Experimental results

Yb2(OH)4SO4 (powder) | measured | monoclinic angle β 100.31 °
Sn2P2S6 (monoclinic, second modification) | measured | monoclinic angle β 124.11 °
P4S6 (β) | measured | monoclinic angle β 103.36 °
Pb5.92Bi2.06S9 (aschamalmite) | measured | monoclinic angle β 91 °
Pb0.5Ti5Se8 (monoclinic) | measured | monoclinic angle β 104.09 °
CuAg7HgPb7Sb24S48 (andreadiniite) | measured | monoclinic angle β 90.083 °
MnO(OH) (manganite) | measured | monoclinic angle β 90 °
Y0.95Tb0.05Ta0.4Nb0.6O4 (powder, M monoclinic (fergusonite)) | measured | monoclinic angle β 138.83 °
(BCl2N3)3 (monoclinic) | measured | monoclinic angle β 99.74 °
TaCl4 (monoclinic) | measured | monoclinic angle β 134 °
BiPO4 (monazite) | measured | monoclinic angle β 103.3 °
(NH4)6Mo7O24(H2O)4 | measured | monoclinic angle β 115.88 °
Al2(UO2)3(PO4)2(OH)6(H2O)10 (phuralumite) | measured | monoclinic angle β 112 °
Al(OH)SO4(H2O)5 (jurbanite) | measured | monoclinic angle β 101.92 °
Pb5Fe2(VO4)2O4 (heyite) | measured | monoclinic angle β 112 °
S (gamma monoclinic) | measured | monoclinic angle β 91.47 °
YTaO4 (M' (monoclinic)) | measured | monoclinic angle β 96.08 °
Ca21Ga3N17 (monoclinic) | measured | monoclinic angle β 95.3 °
Na2CrOH(CrO4)2 (powder) | measured | monoclinic angle β 111.12 °
NiSe1.30 (powder, monoclinic, distorted NiAs type, 293 K) | measured | monoclinic angle β 90.78 °
CoSeO3(H2O)2 (powder, cobaltomenite, P21/n setting) | measured | monoclinic angle β 80.478 °
Zn3Rb2(P2O7)2 | measured | monoclinic angle β 92.08 °
CrCl3(H2O)6 (trans-[CrCl2(H2O)4]Cl·2H2O isomer) | measured | monoclinic angle β 94.14 °
RbFeP2O7 (NaFeP2O7 (I) type) | measured | monoclinic angle β 105.76 °